Values from experiment

PrN (for Pr) | measured | effective paramagnetic moment 3.7 μB
Nd12B11O31F7 (polycrystal, for Nd, 75 to 300 K) | measured | effective paramagnetic moment 3.62 μB
K2NiF4 (room-temperature effective moment, reduced by strong antiferromagnetic interaction, for Ni, 298 K) | measured | effective paramagnetic moment 2 μB
Fe0.796Al0.204 (for Fe, 1350 to 1500 K) | measured | effective paramagnetic moment 3.37 μB
CeTl (fit above about 73 K, for Ce) | measured | effective paramagnetic moment 2.58 μB
Ni(NH3)6Cl2 (for Ni) | measured | effective paramagnetic moment 2.8 μB
MnSe (Fm-3m, NaCl(B1) type, for Mn) | measured | effective paramagnetic moment 5.6 μB
TbSb (Fm-3m, NaCl type, for Tb) | measured | effective paramagnetic moment 9.7 μB
Ho0.4Gd0.6Al2 (average per rare-earth atom) | measured | effective paramagnetic moment 8.99 μB
Cr0.018Au0.982 (spin-glass alloy, clusters may enhance moment, for Cr) | measured | effective paramagnetic moment 4.1 μB
YbH2.96 (apparent value at this temperature, for Yb, 300 K) | measured | effective paramagnetic moment 4.37 μB
CoF2(H2O)4 (Curie-Weiss fit, for Co) | measured | effective paramagnetic moment 5.2 μB